Values from experiment

| composition | unit cell, experimental |
|---|---|
| K2CO3 (γ, monoclinic setting P2_1/c11, unique axis a, 296 K) | a = 9.84 Å, b = 5.64 Å, c = 6.88 Å |
| Pb3SiAl10O20 (I2/m setting) | a = 14.34 Å, b = 11.39 Å, c = 4.96 Å |